{"formula": "TiAl", "source": "lab-measured", "Young's modulus [GPa]": 173}
{"formula": "Ti (soft (annealed) state)", "source": "lab-measured", "Young's modulus [GPa]": 115}